GaAs (with HfO2, GaAs's edge is higher) | measured | size of the valence band offset 2.85 eV